Values from experiment

As measured, PbO (yellow, 298 K) is found to have a standard entropy of 16.4 cal/(mol K). As measured, CdBr2 (298 K) is found to have a standard entropy of 32 cal/(mol K). KBr (298 K) was studied experimentally, and its standard entropy equals 22.6 cal/(mol K). As measured, NiSO4 (298 K) is found to have a standard entropy of 24.82 cal/(mol K).